Measured properties

composition & method & refractive index \\
\hline
SiO2 (quartz, average index) & experiment & 1.555 \\
PbWO4 (I41/a, scheelite) & experiment & 2.3 \\
AlN (P63mc, at 1550 nm, wurtzite, along c) & experiment & 2.16 \\
Ca(UO2)2(PO4)2(H2O)11 (I4/mmm, at 589 nm, autunite, water content 10-12 H2O, along c) & experiment & 1.553 \\